Experimental results

According to lab measurements, CdSe (n-type, with Ag, 300 K) has a Schottky barrier for electrons of 0.43 eV.
In the laboratory, AlAs (n-type, with Pt, 300 K) shows a Schottky barrier for electrons of 1 eV.
In the laboratory, SiO2 (amorphous, film, with Al, 298 K) shows a Schottky barrier for electrons of 3.19 eV.
According to lab measurements, SiC (4H, P2O5-treated surface, oxide removed before Mo deposition, with Mo, 298 K) has a Schottky barrier for electrons of 1.27 eV.
In the laboratory, Si (n+ Si contact, with Ti) shows a Schottky barrier for electrons of 0.5 eV.
According to lab measurements, SiC (P63mc, (0001) face, 6H, n-type, interface formed at 400 C, with Cu) has a Schottky barrier for electrons of 1.23 eV.
According to lab measurements, Si (2.7e+15 carriers per cm³, n-type, with W) has a Schottky barrier for electrons of 0.66 eV.
According to lab measurements, Si ((001) face, n-type, epitaxial {001} silicide, laterally homogeneous, image-force lowering not corrected, with CoSi2) has a Schottky barrier for electrons of 0.74 eV.
In the laboratory, GaAs ((100) face, MBE (4x6) or c(8x2) surface, with Ag) shows a Schottky barrier for electrons of 0.97 eV.
According to lab measurements, Se (P21/c, α-monoclinic, with Ga) has a Schottky barrier for electrons of 1.05 eV.
According to lab measurements, GaAs (n-type, highest reported value, with Pb, 300 K) has a Schottky barrier for electrons of 0.91 eV.
According to lab measurements, GaAs ((110) face, n-type, UHV-cleaved, as deposited, with Al, 298 K) has a Schottky barrier for electrons of 0.83 eV.
In the laboratory, GaN ((0001) face, laterally homogeneous, image-force corrected, with Ti) shows a Schottky barrier for electrons of 0.57 eV.
In the laboratory, Si (n-type Si, with MnSi2) shows a Schottky barrier for electrons of 0.72 eV.
In the laboratory, GaAs (n-type, NH4OH:H2O2:H2O etched (residual oxide 8-10 A), contact annealed at 350 C, with Mn) shows a Schottky barrier for electrons of 0.81 eV.
According to lab measurements, GaAs ((110) face, n-type, clean surface, with Pd) has a Schottky barrier for electrons of 0.88 eV.
In the laboratory, Si (n-type, with Cr) shows a Schottky barrier for electrons of 0.61 eV.
According to lab measurements, Si (amorphous, film, hydrogenated amorphous silicon (a-Si:H), with Pt) has a Schottky barrier for electrons of 1.15 eV.
In the laboratory, GaAs (film, (001) face, 2e+17 carriers per cm³, n-type, (4x6) Ga-rich surface, 4x6 interfacial superstructure, with Al) shows a Schottky barrier for electrons of 0.82 eV.
According to lab measurements, InP ((110) face, n-type, chemically etched surface, with Ni, 300 K) has a Schottky barrier for electrons of 0.5 eV.
In the laboratory, Si ((001) face, n-type Si, uniform epitaxial NiSi2 layer, with NiSi2) shows a Schottky barrier for electrons of 0.4 eV.
According to lab measurements, AlN (film, with Al) has a Schottky barrier for electrons of 1.76 eV.
According to lab measurements, In0.53Ga0.47As (metallised at 294 K, As-deficient reacted interface, with In) has a Schottky barrier for electrons of 0.3 eV.
According to lab measurements, ZnS (vacuum-cleaved surface, with Al, 298 K) has a Schottky barrier for electrons of 0.8 eV.